Li₂CdSnSe₄ has a 2.2 eV gap.

The valence and conduction bands of Li₂Nd₂Ti₃O₁₀ are separated by approximately 3.65 eV.